{"formula": "VCl3 (298 K)", "source": "measured", "heat capacity [J/(mol K)]": 93.2}
{"formula": "TiBe12 (303.15 K)", "source": "measured", "heat capacity [J/(mol K)]": 222}
{"formula": "Mg (mean over 0-100 C, 273 to 373 K)", "source": "measured", "heat capacity [J/(mol K)]": 25.1}
{"formula": "Sn (mean over range, 273 to 373 K)", "source": "measured", "heat capacity [J/(mol K)]": 27.8}